Reported measurements

Mg2SiO4 (wadsleyite (β), 298 K) | lab-measured | elastic constant C66 98 GPa